Experiments find that KAlSi3O8 (P1, at 589 nm, microcline, least principal value) has a refractive index of 1.5185.
Experiment gives Fe3(PO4)2(H2O)8 (at 589 nm, middle principal value) a refractive index of 1.603.
Experiment gives Ca3Al2O6(CaCO3)(H2O)11 (at 589 nm, calcium aluminate monocarbonate hydrate, hexagonal, along c) a refractive index of 1.532.
Experiments find that LiIO3 (at 1529.6 nm, in the basal plane, 298 K) has a refractive index of 1.8482.
Experiment gives CaHPO4(H2O)2 (at 589 nm, brushite, greatest principal value) a refractive index of 1.5576.
Experiment gives S (at 589 nm, α, orthorhombic, middle principal value) a refractive index of 2.04.
Experiment gives CaAl2Si4O12(H2O)4 (at 589 nm, laumontite, greatest principal value) a refractive index of 1.521.
Experiment gives Ca4Mg(AsB6O11(OH)6)2(H2O)14 (P21/c, at 589 nm, teruggite, middle principal value) a refractive index of 1.528.
Experiment gives KH2PO4 (tetragonal, in the basal plane) a refractive index of 1.512.
Experiments find that NH4H2PO4 (at 589.3 nm, along c, 293 K) has a refractive index of 1.4787.
Experiments find that Si (at 10270 nm, 275 K) has a refractive index of 3.4123.
Experiments find that CaF2 (at 12000 nm) has a refractive index of 1.2299.